Values from experiment

compound, source, formation enthalpy [kJ/mol]
HgCl2 (orthorhombic), measured, -225
BeCl2 (298 K), measured, -471
"Al2Si2O5(OH)4 (kaolinite, 298 K)", measured, -4098.6
"MgFe2O4 (Fd-3m, magnesioferrite, 298.15 K)", measured, -1427
"Sn (Fd-3m, grey tin, 298.15 K)", measured, -2.197
"CaH2 (Pnma, 298 K)", measured, -192.5
FeSb2 (298 K), measured, -15.1
CaPb (298 K), measured, -119.66